{"formula": "Ni0.89V0.11 (inhomogeneous, with fluctuating paramagnetic contribution at low T)", "source": "measured", "magnetic order": "ferromagnetic"}
{"formula": "YMnO3 (P63cm, hexagonal, for Mn)", "source": "measured", "magnetic order": "antiferromagnetic"}
{"formula": "Nd2CuO4 (I4/mmm, T' (Nd2CuO4 type))", "source": "measured", "magnetic order": "antiferromagnetic"}
{"formula": "UGa2 (Cmmm, orthorhombic)", "source": "measured", "magnetic order": "ferromagnetic"}
{"formula": "LaFeO3 (film, orthorhombic)", "source": "measured", "magnetic order": "antiferromagnetic"}
{"formula": "TbP (Fm-3m, NaCl type)", "source": "measured", "magnetic order": "antiferromagnetic"}
{"formula": "FeF3 (pyrochlore, noncollinear, four sublattices at 109 degrees)", "source": "measured", "magnetic order": "antiferromagnetic"}
{"formula": "DyB2C2 (LaB2C2 type, canted, with spontaneous magnetisation)", "source": "measured", "magnetic order": "antiferromagnetic"}
{"formula": "PuGa3 (P63/mmc, hexagonal (DO19))", "source": "measured", "magnetic order": "antiferromagnetic"}
{"formula": "TbPtSn (Fe2P type)", "source": "measured", "magnetic order": "antiferromagnetic"}
{"formula": "U(Ni0.1Cu0.9)2Ge2 (I4/mmm, ThCr2Si2 type)", "source": "measured", "magnetic order": "ferromagnetic"}
{"formula": "Pd2MnSn (Fm-3m, L2_1)", "source": "measured", "magnetic order": "ferromagnetic"}
{"formula": "Tb (below 220.15 K)", "source": "measured", "magnetic order": "ferromagnetic"}
{"formula": "KMnCl3(H2O)2 (P-1)", "source": "measured", "magnetic order": "antiferromagnetic"}
{"formula": "Al64Pd15Mn15B6 (icosahedral quasicrystal, ferromagnetic and nonmagnetic Mn atoms coexist)", "source": "measured", "magnetic order": "ferromagnetic"}
{"formula": "Ni0.5Mn0.5 (polycrystal, annealed)", "source": "measured", "magnetic order": "antiferromagnetic"}
{"formula": "Dy3Ru4Al12 (P63/mmc, Gd3Ru4Al12 type)", "source": "measured", "magnetic order": "antiferromagnetic"}
{"formula": "Cs2MnBr4(H2O)2 (P-1)", "source": "measured", "magnetic order": "antiferromagnetic"}
{"formula": "FeTiS2", "source": "measured", "magnetic order": "ferromagnetic"}
{"formula": "La0.7Sr0.2Na0.1MnO3 (R-3c, ceramic, rhombohedral perovskite)", "source": "measured", "magnetic order": "ferromagnetic"}
{"formula": "MnPSe3 (Neel type)", "source": "measured", "magnetic order": "antiferromagnetic"}
{"formula": "TbMnO3 (orthorhombic GdFeO3-type, noncollinear spiral Mn order)", "source": "measured", "magnetic order": "antiferromagnetic"}
{"formula": "Ni0.5Cu0.5 (polycrystal, annealed, undeformed)", "source": "measured", "magnetic order": "ferromagnetic"}
{"formula": "Gd0.33Co0.67 (amorphous, film)", "source": "measured", "magnetic order": "ferrimagnetic"}